Values from experiment

## UO2 (Fm-3m, fluorite, stoichiometric, for O)
Lab-measured results
diffusion prefactor D0: 0.26 cm²/s

## Ti0.907Cr0.093 (for Cr, 1199 to 1450 K)
Lab-measured results
diffusion prefactor D0: 0.02 cm²/s